Values from experiment

Experiment gives B2H6 a heat of fusion of 1.1 kcal/mol.

Experiment gives K2S5 a heat of fusion of 6 kcal/mol.

Experiment gives Cu (fcc, approximate value) a heat of fusion of 3.1 kcal/mol.

Experiment gives TaCl5 a heat of fusion of 11 kcal/mol.

Experiment gives InI3 a heat of fusion of 4.8 kcal/mol.

Experiment gives Li2B4O7 (tetragonal) a heat of fusion of 29 kcal/mol.

Experiment gives Al2O3 (α) a heat of fusion of 28 kcal/mol.

Experiment gives Li4SiO4 a heat of fusion of 7.4 kcal/mol.

Experiments find that LiCl has a heat of fusion of 4.7 kcal/mol.

Experiment gives ZnCl2 a heat of fusion of 2.3 kcal/mol.

Experiments find that Sb2Se3 has a heat of fusion of 13 kcal/mol.

Experiment gives MnS (green) a heat of fusion of 6.2 kcal/mol.

Experiments find that Ar (solid, approximate) has a heat of fusion of 0.27 kcal/mol.

Experiments find that Al has a heat of fusion of 2.6 kcal/mol.

Experiment gives Na2Si2O5 (SOL-C) a heat of fusion of 8.5 kcal/mol.

Experiments find that Se (hexagonal) has a heat of fusion of 1.6 kcal/mol.

Experiment gives LiCl a heat of fusion of 5 kcal/mol.

Experiments find that P has a heat of fusion of 0.16 kcal/mol.

Experiment gives GdTl3 (Pm-3m, AuCu3 type) a heat of fusion of 15 kcal/mol.

Experiments find that Pb (Fm-3m, cubic close-packed) has a heat of fusion of 1.1 kcal/mol.

Experiments find that Rb2Si4O9 has a heat of fusion of 11 kcal/mol.

Experiment gives Ni (fcc) a heat of fusion of 4.2 kcal/mol.

Experiments find that HBr (solid, triple point) has a heat of fusion of 0.57 kcal/mol.

Experiments find that SbCl3 has a heat of fusion of 3 kcal/mol.